What is the bandgap of RuSb₂Te? It is about 1.2 eV. CuSeTe is a metal ($E_g$ = 0 eV). Cu₃YTe₃ ($E_g$ = 0.72 eV) is a semiconductor. The bandgap of silver telluride (Ag₂Te) is about 0.06 eV.